Reported measurements

Measurements on CuCl2(H2O)2 (Pmna, directly measured density) yield a density of 2.49 g/cm³.
By experiment, one obtains for PbCu(OH)2SO4 (linarite) a density of 5.23 g/cm³.
By experiment, one obtains for Fe3(OH)3(AsO4)2(H2O)5 (ferrisymplesite) a density of 2.885 g/cm³.
Measurements on Sm (rhombohedral) yield a density of 7.536 g/cm³.
By experiment, one obtains for Os (hcp) a density of 22.7 g/cm³.
By experiment, one obtains for Pb (average specific gravity) a density of 11.34 g/cm³.
Measurements on (NH4)2CuCl4(H2O)2 (P42/mnm) yield a density of 1.98 g/cm³.
Measurements on IrSbS (pyrite-type derivative, ordered, 298 K) yield a density of 10.45 g/cm³.
By experiment, one obtains for Zn (specific gravity) a density of 7.1 g/cm³.
Measurements on Np (orthorhombic, 298 K) yield a density of 20.48 g/cm³.
By experiment, one obtains for CoTh(NO3)6(H2O)8 (P21/c) a density of 2.49 g/cm³.
By experiment, one obtains for FeOOH (feroxyhyte (δ')) a density of 4.2 g/cm³.
By experiment, one obtains for KCuCl3 a density of 2.86 g/cm³.
By experiment, one obtains for Ca5(PO4)3Cl (P63/m, chlorapatite, X-ray density, 298 K) a density of 3.178 g/cm³.
Measurements on YVSe2O8 (orthorhombic, space group Amb2 setting) yield a density of 4.571 g/cm³.
By experiment, one obtains for CaO2(H2O)8 (tetragonal) a density of 1.672 g/cm³.